Experiment gives Si a Young's modulus of 168 GPa.
Experiment gives Ni3Sn4 a Young's modulus of 135.3 GPa.
Experiment gives Au (polycrystal, as cast) a Young's modulus of 80.6 GPa.
Experiments find that Tl (P63/mmc, hcp, 298 K) has a Young's modulus of 7.9 GPa.
Experiment gives Al (approximate) a Young's modulus of 69 GPa.
Experiment gives Cu (298 K) a Young's modulus of 126 GPa.
Experiment gives Ti a Young's modulus of 125 GPa.
Experiment gives Zn (derived from elastic compliances, in the basal plane) a Young's modulus of 120 GPa.